Laboratory data

[measured] KCl (298 K): heat capacity = 51.7 J/(mol K)
[measured] SiO2 (tridymite, 298 K): heat capacity = 44.6 J/(mol K)
[measured] Tl (P63/mmc, α-Tl, hcp, 298 K): heat capacity = 26.32 J/(mol K)
[measured] TiCl3 (298 K): heat capacity = 97.2 J/(mol K)